Measured properties

formula, source, Néel temperature [K]
TmS, experimental, 5.5
"RbMnCl3 (P63/mmc, hexagonal)", experimental, 94
Mn0.91Ni1.09, experimental, 1030
"GdMnO3 (Mn sublattice, incommensurate spin-density-wave order)", experimental, 42
"La2CuO4 (undoped, stoichiometric)", experimental, 317
BaFe2As2 (simultaneous with structural transition), experimental, 136
Ce2NiGa12 (P4/nbm), experimental, 10
"TmFeO3 (orthorhombic, Fe sublattice ordering, hydrothermal sample)", experimental, 632